Reported measurements

formula & method & electronic permittivity \\
\hline
GaAs (derived from static permittivity and phonon energies by Lyddane-Sachs-Teller relation, 300 K) & experiment & 10.88 \\
LaSrGaO4 (tetragonal, along c) & experiment & 4.02 \\